Table 8. Band gap of some solids
Material	Eg (eV)
tin(II) iodide	2.4
Tl2Sn2S5	1.17